Measured properties

VB2 (probably sintered sample, 298 K) by measurement -> resistivity 19 μΩ cm
Cr3Si (film, 293 K) by measurement -> resistivity 32 μΩ cm
WTe2 (298 K) by measurement -> resistivity 2000 μΩ cm
Fe (99.99+% purity, 293 K) by measurement -> resistivity 9.71 μΩ cm
Fe (323 K) by measurement -> resistivity 11.5 μΩ cm
Au (residual resistivity subtracted, 200 K) by measurement -> resistivity 1.4 μΩ cm
Cu0.235Ni0.765 (25 wt% Cu, 300 K) by measurement -> resistivity 35.69 μΩ cm
NbGe2 (polycrystal, hot-pressed) by measurement -> resistivity 118 μΩ cm
TiSi2 (film, co-sputtered alloy, sintered at 900 C) by measurement -> resistivity 25 μΩ cm
K (bcc, 77 K) by measurement -> resistivity 1.38 μΩ cm
Ni0.776Fe0.224 (78.5 wt% Ni permalloy) by measurement -> resistivity 16 μΩ cm
TiC (ceramic, sample density 4.77 g/cm3, 19.3 wt% C, 959 K) by measurement -> resistivity 92.8 μΩ cm
Cu (polycrystal, 4N purity, 30 um bonding wire) by measurement -> resistivity 1.75 μΩ cm
Cd84Yb16 (icosahedral quasicrystal, electrical conductivity, 298 K) by measurement -> resistivity 179.9 μΩ cm
Co (273 K) by measurement -> resistivity 5.68 μΩ cm
Ag0.949Pd0.051 by measurement -> resistivity 3.85 μΩ cm